| compound | static permittivity, measured |
|---|---|
| Al2O3 (ceramic, at 8.5 GHz, 393 K) | 9.5 |
| BeO (ceramic, unirradiated) | 6.8 |